Laboratory data

- Nb0.502N0.498 (nitrided wire): superconducting temperature (lab-measured) 16.2 K
- B4LuRh4 (CeCo4B4 type): superconducting temperature (lab-measured) 11.7 K
- BaFe2As1.4P0.6 (approximate, x about 0.3): superconducting temperature (lab-measured) 31 K
- HoMo6S8 (zero field, reentrant, upper transition): superconducting temperature (lab-measured) 1.3 K